- SiC (one of several polytypes): band gap (lab-measured) 3.2 eV
- InSb (F-43m, zincblende, 80 K): band gap (lab-measured) 0.2 eV
- GaSb (direct, low temperature): band gap (lab-measured) 0.8 eV
- Na2KSb: band gap (lab-measured) 1.0 eV
- CuInSe2 (p-type): band gap (lab-measured) 1.0 eV
- InAs (direct; n-type, n = 1-4e17 cm-3, optical absorption, 77 K): band gap (lab-measured) 0.4 eV
- CaO: band gap (lab-measured) 7.0 eV
- SiC (P63mc, 2H (wurtzite), indirect): band gap (lab-measured) 3.3 eV
- Cu2S (chalcosite, indirect, approximate): band gap (lab-measured) 1.2 eV
- In0.78Ga0.22As (film, approximate, Si-doped n-type absorption layer, 298 K): band gap (lab-measured) 0.5 eV
- ZnO (P63mc, film, wurtzite, sol-gel film): band gap (lab-measured) 3.2 eV
- Gd4GaSbS9 (orthorhombic): band gap (lab-measured) 2.4 eV
- Si (minimum energy gap): band gap (lab-measured) 1.1 eV
- AgGaS2: band gap (lab-measured) 2.7 eV
- PbS (NaCl type, direct, at L): band gap (lab-measured) 0.3 eV
- Cu3YSe3 (P-3, trigonal, thermal gap from conductivity, conductivity): band gap (lab-measured) 0.9 eV